Experimental results

According to lab measurements, MgZn2 (hexagonal) has a unit cell of c = 8.5 Å. In the laboratory, K1.95Rb1.05Mn2F7 (tetragonal) shows a unit cell of a = 4.21 Å, c = 21.96 Å. In the laboratory, BaFe12O19 (P63/mmc, M-type hexagonal) shows a unit cell of a = 5.89 Å, c = 23.23 Å. In the laboratory, Li (P63/mmc, hcp, 78 K) shows a unit cell of a = 3.1 Å. According to lab measurements, NbSe2 has a unit cell of a = 3.44 Å. According to lab measurements, Ga2S3 (F-43m, α, zincblende, form stable below 550 C) has a unit cell of a = 5.17 Å. In the laboratory, ScPO4(H2O)2 (kolbeckite) shows a unit cell of a = 8.92 Å, b = 10.22 Å, c = 5.44 Å. In the laboratory, Er2Ni2Ga (Mo2NiB2 type) shows a unit cell of a = 5.3 Å, b = 8.2 Å, c = 4.14 Å.